Experimental results

Measurements on Na6(AlO2)6(SiO2)30(H2O)24 (at 589 nm, clinoptilolite, greatest principal value) yield a refractive index of 1.479.
Measurements on BaSO4 (barite, average, white pigment) yield a refractive index of 1.64.
Measurements on Se (amorphous, red amorphous) yield a refractive index of 2.92.
By experiment, one obtains for SiH0.5 (amorphous, film, long-wavelength, 2-5 um; glow discharge a-Si:H, 50 at.% H, deposited at 27 C) a refractive index of 2.92.